Laboratory data

## In (at 710 nm, 298 K)
Lab-measured results
extinction coefficient: 6.24

## TiN0.2C0.8 (at 650 nm)
Lab-measured results
extinction coefficient: 2.25

## TiO2 (amorphous, film, at 550 nm, ion beam sputtered, annealed in air at 275 C)
Lab-measured results
extinction coefficient: 0.00151

## GaAs (at 476.9 nm)
Lab-measured results
extinction coefficient: 0.539

## Hf (at 563.5 nm, in the basal plane)
Lab-measured results
extinction coefficient: 3.36

## Cu (at 640 nm)
Lab-measured results
extinction coefficient: 3.58

## Cu (film, at 400 nm)
Lab-measured results
extinction coefficient: 2.11

## Sn (at 257 nm, bulk metal)
Lab-measured results
extinction coefficient: 3.333

## Au (at 650 nm)
Lab-measured results
extinction coefficient: 3.53

## Ti (film, at 488 nm)
Lab-measured results
extinction coefficient: 3.3

## PbSe (at 3875 nm)
Lab-measured results
extinction coefficient: 0.173

## Pd (film, at 381 nm)
Lab-measured results
extinction coefficient: 2.829

## InAs (at 1060 nm, 298 K)
Lab-measured results
extinction coefficient: 0.4

## TaSi2 (P6222, at 193.7 nm, C40, in the basal plane)
Lab-measured results
extinction coefficient: 1.883

## Os (at 633 nm)
Lab-measured results
extinction coefficient: 1.67

## Ge2Sb2Te5 (film, at 780 nm, crystalline phase, 298 K)
Lab-measured results
extinction coefficient: 3.5

## Pd2Si (at 399.9 nm, hexagonal, along c)
Lab-measured results
extinction coefficient: 2.364

## TiO2 (film, at 640 nm, 140 nm thick, substrate at 100 C)
Lab-measured results
extinction coefficient: 0.007

## Al (at 248 nm)
Lab-measured results
extinction coefficient: 2.94

## Cu (film, at 397 nm)
Lab-measured results
extinction coefficient: 2.116

## Nb (at 527.6 nm)
Lab-measured results
extinction coefficient: 2.88

## Nb (at 472 nm, bulk sample)
Lab-measured results
extinction coefficient: 2.26

## Si (at 826.6 nm)
Lab-measured results
extinction coefficient: 0.00517

## Ga (at 589 nm)
Lab-measured results
extinction coefficient: 5.43